{"formula": "Si3N4 (amorphous, film, LPCVD, approximate)", "source": "experimental", "linear thermal expansion coefficient [10⁻⁶/K]": 1.6}
{"formula": "Zr0.88Ce0.12O2 (ceramic, tetragonal, 12 mol% CeO2)", "source": "experimental", "linear thermal expansion coefficient [10⁻⁶/K]": 10.9}
{"formula": "SiO2 (cristobalite, mean across the alpha-beta transition, 293 to 573 K)", "source": "experimental", "linear thermal expansion coefficient [10⁻⁶/K]": 50}
{"formula": "NbC (Fm-3m, NaCl type, 273 to 1273 K)", "source": "experimental", "linear thermal expansion coefficient [10⁻⁶/K]": 7.02}